{"formula": "U (α, along c, 298 to 373 K)", "source": "measured", "linear thermal expansion coefficient [10⁻⁶/K]": 22}
{"formula": "SiO2 (amorphous, commercial fiber, 99.95 wt% SiO2)", "source": "measured", "linear thermal expansion coefficient [10⁻⁶/K]": 0.54}
{"formula": "KPb2Br5 (monoclinic, along c)", "source": "measured", "linear thermal expansion coefficient [10⁻⁶/K]": 28}
{"formula": "Y2.24Gd0.76Fe5O12 (polycrystal, garnet, 623 K)", "source": "measured", "linear thermal expansion coefficient [10⁻⁶/K]": 11}